Values from experiment

BaBr2 (Pnma, C23) by measurement -> melting point 847 °C
MoC by measurement -> melting point 2570 °C
Cs2O2 (approximate) by measurement -> melting point 590 °C
Ca2B2O5 by measurement -> melting point 1298 °C
MgZn by measurement -> melting point 347 °C
Co2Si (Pnma, PbCl2 type) by measurement -> melting point 1332 °C
Al2Zr by measurement -> melting point 1645 °C
ZnO (P63mc, wurtzite, under slight overpressure to prevent evaporation) by measurement -> melting point 1975 °C
Mn (δ) by measurement -> melting point 1246 °C
PuSi2 (body-centred tetragonal, in N2) by measurement -> melting point 1638 °C
NaClO3 (approximate) by measurement -> melting point 250 °C
TaCl5 by measurement -> melting point 220 °C
SrTiO3 by measurement -> melting point 2038 °C
K2CrO4 by measurement -> melting point 975 °C
NaHg (incongruent (peritectic)) by measurement -> melting point 219 °C
GaGeTe (rhombohedral, congruent) by measurement -> melting point 800 °C